## ZnSO4(H2O)7 (0.25 wt% FeSO4·7H2O impurity, first cooling run, 8 K)
Experimental results
thermal conductivity: 1.3 W/(cm K)